Reported measurements

Yb (400 K) was studied experimentally, and its density equals 6960 kg/m³.

As measured, SiO2 (β-cristobalite, high-temperature form) is found to have a density of 2240 kg/m³.

As measured, NiSO4(H2O)7 (298 K) is found to have a density of 1950 kg/m³.

Mg (P63/mmc, hcp (A3), solid at melting point, 923 K) was studied experimentally, and its density equals 1650 kg/m³.

N2 (solid, solid at low temperature) was studied experimentally, and its density equals 1040 kg/m³.

H2O (ice, 253 K) was studied experimentally, and its density equals 920 kg/m³.

As measured, SiO2 is found to have a density of 2650 kg/m³.

Si3N4 (ceramic, hot pressed) was studied experimentally, and its density equals 3110 kg/m³.

As measured, CuCr2O4 (I-42d) is found to have a density of 5490 kg/m³.

As measured, Na2S2O3(H2O)5 is found to have a density of 1710 kg/m³.

Sn (approximate) was studied experimentally, and its density equals 7310 kg/m³.

As measured, GaS is found to have a density of 3910 kg/m³.